Reported measurements

Measurements on La3Ga5SiO14 (langasite, in the basal plane) yield a static permittivity of 18.92.

By experiment, one obtains for NH4H2PO4 (clamped (constant strain), in the basal plane) a static permittivity of 55.5.